{"formula": "Ta (Im-3m, bcc, adiabatic, 300 K)", "source": "measured", "elastic constant C44 [GPa]": 82}
{"formula": "MnO (Fm-3m, manganosite, 298 K)", "source": "measured", "elastic constant C44 [GPa]": 78}